composition	melting point (lab-measured) [°C]
Tl5Te3 (congruent maximum, composition assigned as Tl5Te3)	434
BaS2 (incongruent)	925
Al2O3 (α)	2020
Bi2O3 (Fm-3m, δ, approximate)	825
Al2O3	2037
S	114.8
Mo (bcc)	2610
HgCr2Se4 (cubic, incongruent)	885
Ca3Ge2O7 (incongruent)	1410
Cs2S5(H2O)	85
LaSrAlO4 (I4/mmm, K2NiF4 type)	1650
Hg (rhombohedral)	-38.9
SbI3	170.3
BeO (β (tetragonal))	2550
Ni2Ge (P63/mmc, NiAs type)	1200
Al2O3 (α (corundum))	2053